Reported measurements

CuGaS2 (I-42d) was studied experimentally, and its linear thermal expansion coefficient equals 7.7 10⁻⁶/K.
La0.4Sr0.6Co0.2Fe0.8O3 (oxygen-nonstoichiometric (3-delta), 373 to 673 K) was studied experimentally, and its linear thermal expansion coefficient equals 16.8 10⁻⁶/K.
As measured, LaNbO4 (777 to 1273 K) is found to have a linear thermal expansion coefficient of 8.4 10⁻⁶/K.
As measured, Pb (mean, mostly over 0-100 C) is found to have a linear thermal expansion coefficient of 28 10⁻⁶/K.
As measured, C (Fd-3m, diamond, type IIa, 300 K) is found to have a linear thermal expansion coefficient of 1 10⁻⁶/K.
As measured, AgGaS2 (I-42d, powder, chalcopyrite, along c, 301 K) is found to have a linear thermal expansion coefficient of -7.76 10⁻⁶/K.
Ba8Au5Si41 (Pm-3n, type-I clathrate, 150 to 300 K) was studied experimentally, and its linear thermal expansion coefficient equals 7.3 10⁻⁶/K.
As measured, TaSi2 (293 to 593 K) is found to have a linear thermal expansion coefficient of 9.5 10⁻⁶/K.
As measured, Gd (average over axes, 100 K) is found to have a linear thermal expansion coefficient of 5.2 10⁻⁶/K.
As measured, AlN (P63mc, ceramic, wurtzite, technical-grade ceramic, approximate guide value, 293 to 1273 K) is found to have a linear thermal expansion coefficient of 6 10⁻⁶/K.
As (rhombohedral, along c, 293 K) was studied experimentally, and its linear thermal expansion coefficient equals 41 10⁻⁶/K.
As measured, Se (P3121, hexagonal) is found to have a linear thermal expansion coefficient of 36.8 10⁻⁶/K.
ZnTe (F-43m, zinc blende) was studied experimentally, and its linear thermal expansion coefficient equals 8.36 10⁻⁶/K.
As measured, Cs2CuCl4 (powder, along b, 275 K) is found to have a linear thermal expansion coefficient of 45.1 10⁻⁶/K.
Si3N4 (ceramic, bearing ball material) was studied experimentally, and its linear thermal expansion coefficient equals 3.2 10⁻⁶/K.
(Mo0.76Nb0.24)5Si3 (I4/mcm, powder, W5Si3 type, along c, 293 to 773 K) was studied experimentally, and its linear thermal expansion coefficient equals 9.8 10⁻⁶/K.
Al (commercial-purity aluminium, 293 to 373 K) was studied experimentally, and its linear thermal expansion coefficient equals 23.8 10⁻⁶/K.
Th (fcc, 273 to 373 K) was studied experimentally, and its linear thermal expansion coefficient equals 11 10⁻⁶/K.
As measured, CaMnO3 is found to have a linear thermal expansion coefficient of 17.5 10⁻⁶/K.
As measured, BN (h-BN, along c, 298 K) is found to have a linear thermal expansion coefficient of 40.5 10⁻⁶/K.
As measured, Hf (hcp, 273 to 373 K) is found to have a linear thermal expansion coefficient of 6 10⁻⁶/K.
Cr3Si (293 to 1343 K) was studied experimentally, and its linear thermal expansion coefficient equals 10.5 10⁻⁶/K.
Al2O3 (alpha (corundum), in the basal plane, 1200 K) was studied experimentally, and its linear thermal expansion coefficient equals 7.8 10⁻⁶/K.
As measured, Fe2O3 (polycrystal, 293 K) is found to have a linear thermal expansion coefficient of 9.9 10⁻⁶/K.
NaBrO3 (393 K) was studied experimentally, and its linear thermal expansion coefficient equals 40 10⁻⁶/K.
As measured, Dy2O3 (C-form, 298 to 773 K) is found to have a linear thermal expansion coefficient of 7.58 10⁻⁶/K.
Cr2O3 (mean value) was studied experimentally, and its linear thermal expansion coefficient equals 7.3 10⁻⁶/K.
As measured, MgO(Al2O3)3.5 (spinel, 313 K) is found to have a linear thermal expansion coefficient of 5.9 10⁻⁶/K.
GaPO4 (alpha-quartz type, along c, 298 K) was studied experimentally, and its linear thermal expansion coefficient equals 3.69 10⁻⁶/K.
As measured, SiC (hexagonal (α), along c, 1773 K) is found to have a linear thermal expansion coefficient of 4.9 10⁻⁶/K.
As measured, Mg (293 K) is found to have a linear thermal expansion coefficient of 27.09 10⁻⁶/K.
Ge was studied experimentally, and its linear thermal expansion coefficient equals 5.2 10⁻⁶/K.